Experimental results

Measurements on Nd2S3 (Th3P4 type, for Nd-S) yield a bond length of 2.942 Å.
Measurements on Sc2S3 (mean of six, for Sc-S) yield a bond length of 2.587 Å.
By experiment, one obtains for K2OsNCl5 (bond trans to another halogen, for Os-Cl) a bond length of 2.36 Å.
Measurements on Tl3PO4 (P63, for P-O) yield a bond length of 1.536 Å.
By experiment, one obtains for Ca(H2PO2)2 (C2/c, shorter of two P-H distances, for P-H) a bond length of 1.38 Å.
Measurements on (NH4)2PO3F(H2O) (one of three inequivalent P-O bonds, for P-O) yield a bond length of 1.508 Å.
By experiment, one obtains for SbF3 (for Sb-F) a bond length of 1.92 Å.
By experiment, one obtains for TiC (Fm-3m, rock salt (B1), for Ti-C) a bond length of 2.165 Å.
Measurements on Cu(N3)2 (first azide ion, other bond, for N-N) yield a bond length of 1.199 Å.
Measurements on FeF2 (P42/mnm, rutile, two shorter bonds of octahedron, for Fe-F) yield a bond length of 1.99 Å.
Measurements on AlAs (F-43m, zincblende, derived from lattice constant, for Al-As, 291 K) yield a bond length of 2.45 Å.
Measurements on NH4H2AsO4 (I, for As-O) yield a bond length of 1.684 Å.